Experimental results

Task: give the experimental result for Pt(NH3)4SO4 (298 K).
Answer: formation enthalpy -1269.4 kJ/mol

Task: give the experimental result for ZnBr2(H2O)2 (Immm, 298 K).
Answer: formation enthalpy -923.9 kJ/mol

Task: give the experimental result for MoCl4 (298 K).
Answer: formation enthalpy -477 kJ/mol

Q: What formation enthalpy has been measured for MnSi (298 K)?
A: -65.2 kJ/mol.